Mo2B5 | measured | density 7.01 g/cm³
Sc2S3 (Fddd, directly measured density) | measured | density 2.897 g/cm³